| composition | unit cell, measured |
|---|---|
| UGaRu (P-62m, Fe2P type) | a = 7.08 Å |
| ThO2 (Fm-3m) | a = 5.61 Å |
| U (α) | a = 2.85 Å, b = 5.86 Å, c = 4.95 Å |
| Ba3Ga3N5 (monoclinic) | a = 16.8 Å, b = 8.33 Å, c = 11.62 Å |
| RhSn (P213, FeSi type (B20)) | a = 5.13 Å |
| NbN (fcc, stoichiometric) | a = 4.39 Å |
| Ca3GaAs3 (experimental lattice constants) | a = 13.41 Å, b = 12.17 Å, c = 4.2 Å |
| Cs2LiLuBr6 (P63/mmc, 6L) | a = 7.76 Å, c = 19.2 Å |